Experimental results

## Ba4Ga5As8 (monoclinic, calculated from X-ray cell, 200 K)
Experimental results
density: 5.7 g/cm³

## NbP (β-NbP)
Experimental results
density: 6.48 g/cm³

## TlI (yellow)
Experimental results
density: 7.09 g/cm³

## Tl4GeS4 (monoclinic, directly measured density)
Experimental results
density: 6.74 g/cm³

## C60 (fullerite C60, 298 K)
Experimental results
density: 1.7 g/cm³

## Pb5Sn3Sb2S14 (franckeite)
Experimental results
density: 5.9 g/cm³

## FeCr2O4 (chromite)
Experimental results
density: 5.086 g/cm³

## CuBiS2 (emplectite, 298 K)
Experimental results
density: 6.38 g/cm³

## Cs2LiLaI6 (elpasolite, approximate value, Ce-doped)
Experimental results
density: 4.3 g/cm³

## Pt0.744Ir0.252Ru0.004
Experimental results
density: 21.7 g/cm³

## MnSO4(H2O)7 (P21/c, mallardite, measured specific gravity, artificial material)
Experimental results
density: 1.846 g/cm³

## Rb8Hg4(Se2)2(PSe4)4 (tetragonal, calculated from X-ray cell)
Experimental results
density: 4.699 g/cm³

## Ge5As2Te8 (trigonal)
Experimental results
density: 6.31 g/cm³

## Te2I (Pnma, orthorhombic)
Experimental results
density: 5.88 g/cm³

## KCl (solid at melting point, 1049 K)
Experimental results
density: 1.766 g/cm³

## Na2MgAlF7 (Imma, weberite, measured specific gravity)
Experimental results
density: 2.96 g/cm³

## La0.8Ca0.2MnO3 (powder, orthorhombic perovskite)
Experimental results
density: 6.32 g/cm³

## MnSO4(H2O)1 (szmikite)
Experimental results
density: 2.95 g/cm³

## SiO2 (Fd-3m, high cristobalite, high-temperature form)
Experimental results
density: 2.22 g/cm³

## Cs4Ge2Se6 (monoclinic)
Experimental results
density: 4.248 g/cm³

## AgI (iodargyrite)
Experimental results
density: 5.683 g/cm³

## Ta2Si (I4/mcm, Al2Cu type)
Experimental results
density: 13.56 g/cm³

## Cu8Bi12S22 (C2/m, hodrushite, directly measured)
Experimental results
density: 6.35 g/cm³

## RbN3 (I4/mcm, tetragonal F5_2)
Experimental results
density: 2.787 g/cm³